Experiment gives Fe7S8 (P31, pyrrhotite, P3_1, X-ray density) a density of 4.628 g/cm³.

Experiments find that NaB15 (Imma, X-ray density from cell parameters) has a density of 2.428 g/cm³.

Experiment gives AgI (298 K) a density of 5.67 g/cm³.

Experiment gives Si3N4 (ceramic, hot-pressed, average of commercial grades) a density of 3.2 g/cm³.